Laboratory data

formula & method & zone-centre TO phonon [cm⁻¹] \\
\hline
BaO & experiment & 146 \\